Reported measurements

composition	melting point (experimental) [°C]
InP	1058
Au10Sn (P63/mmc, β, Ni3Ti type, incongruent)	532
TlBr	461
LiCl (cubic)	610
Na2Mn2S3 (incongruent, approximate)	780
Si (polycrystal)	1400
Bi2Se3 (R-3m)	722
MgCr2O4 (picrochromite)	2350